## CrSi
Measured results
microindentation hardness: 10.05 GPa

## ZnSe (F-43m, sphalerite, 50 g load, 298 K)
Measured results
microindentation hardness: 1.35 GPa

## Cu2CdSiS4 (Pmn21, wurtz-stannite, 300 K)
Measured results
microindentation hardness: 2.5 GPa

## RhBe2
Measured results
microindentation hardness: 9.3 GPa

## SiC (α (hexagonal))
Measured results
microindentation hardness: 35 GPa

## Nb3Al (298 K)
Measured results
microindentation hardness: 7.5 GPa

## SiO2 (trigonal)
Measured results
microindentation hardness: 12 GPa

## C (Fd-3m, diamond)
Measured results
microindentation hardness: 83 GPa

## Ti0.754Zr0.134Cr0.112N (film, arc-deposited coating under residual compressive stress, 298 K)
Measured results
microindentation hardness: 36.8 GPa

## Nb2O5
Measured results
microindentation hardness: 7.4 GPa

## ScSi1.66 (load 0.5-1.0 N, 293 K)
Measured results
microindentation hardness: 8.97 GPa

## SiC ((0001) face)
Measured results
microindentation hardness: 23.55 GPa

## ZrC (cubic)
Measured results
microindentation hardness: 29.3 GPa

## AlAs
Measured results
microindentation hardness: 5 GPa

## EuB6 (load 1 N, 298 K)
Measured results
microindentation hardness: 26.1 GPa

## SiO2 ((1010) face, quartz, load 0.49 N)
Measured results
microindentation hardness: 10.984 GPa